Experimental results

## PrCuSi
Measured results
magnetic order: ferromagnetic

## KMnF3 (powder, G-type; slightly canted spins (weak ferromagnetism) below 81.5 K, 4.2 K)
Measured results
magnetic order: antiferromagnetic

## CaFeSi2O6 (pyroxene (hedenbergite))
Measured results
magnetic order: antiferromagnetic

## LiNiPO4 (Pnma, olivine)
Measured results
magnetic order: antiferromagnetic

## Co2TiGe
Measured results
magnetic order: ferromagnetic

## LaVO3 (distorted perovskite, C-type V order)
Measured results
magnetic order: antiferromagnetic

## UO2 (Fm-3m, canted, weak ferromagnetic moment)
Measured results
magnetic order: antiferromagnetic

## Pt2MnAl (L21, some L10 also present)
Measured results
magnetic order: antiferromagnetic

## EuRu4P12 (Im-3, filled skutterudite)
Measured results
magnetic order: ferromagnetic

## SmFe3(BO3)4 (R32, easy-plane Fe order, Sm moments not ordered)
Measured results
magnetic order: antiferromagnetic

## Ba2CoF6
Measured results
magnetic order: antiferromagnetic

## Fe8N (bct)
Measured results
magnetic order: ferromagnetic

## Cr0.22(Bi0.25Sb0.75)1.78Te3 (film, 5 quintuple layers thick, on sapphire (0001), 1.5 K)
Measured results
magnetic order: ferromagnetic

## Fe3GeTe2 (atomically thin 2D crystal)
Measured results
magnetic order: ferromagnetic

## Bi2NiMnO6
Measured results
magnetic order: ferromagnetic

## CaFeAsF
Measured results
magnetic order: antiferromagnetic

## Na5Fe3F14 (chiolite)
Measured results
magnetic order: ferrimagnetic

## CrI3 (bilayer, antiferromagnetic between layers, zero field)
Measured results
magnetic order: antiferromagnetic

## Fe0.65Ni0.35 (298 K)
Measured results
magnetic order: ferromagnetic

## MnV2O4 (tetragonal spinel)
Measured results
magnetic order: ferrimagnetic

## Zn0.96Ni0.02V0.02O (powder, observed at room temperature, 298 K)
Measured results
magnetic order: ferromagnetic

## CoSiO3
Measured results
magnetic order: antiferromagnetic

## SmH2 (Fm-3m, fluorite type)
Measured results
magnetic order: antiferromagnetic

## Fe2O3 (α, hematite, with weak parasitic ferromagnetism)
Measured results
magnetic order: antiferromagnetic

## Fe (strong itinerant-electron ferromagnet)
Measured results
magnetic order: ferromagnetic

## NaMnF3 (perovskite, G-type, canted at low temperature)
Measured results
magnetic order: antiferromagnetic

## TbNi2Si2 (I4/mmm, body-centered tetragonal)
Measured results
magnetic order: antiferromagnetic

## Ho0.15Ca0.85MnO3 (polycrystal)
Measured results
magnetic order: antiferromagnetic

## Sr2IrO4 (canted spins)
Measured results
magnetic order: antiferromagnetic

## Tm6Mn23
Measured results
magnetic order: ferrimagnetic

## Ce2Rh0.7Co0.3Si3 (polycrystal, AlB2-derived hexagonal)
Measured results
magnetic order: antiferromagnetic

## Mn (I-43m, α, noncollinear, four Mn sites)
Measured results
magnetic order: antiferromagnetic